In the laboratory, KSr4(BO3)3 (Ama2, powder, X-ray density) shows a density of 4.143 g/cm³. According to lab measurements, Cu(UO2)2(SO4)2(OH)2(H2O)8 (johannite, calculated from X-ray cell) has a density of 3.44 g/cm³. In the laboratory, Ca2Al2.43Fe0.57Si3O13H (epidote, natural crystal, 19 mol% Fe end-member) shows a density of 3.44 g/cm³. In the laboratory, LiCoO2 (layered rhombohedral) shows a density of 5.1 g/cm³.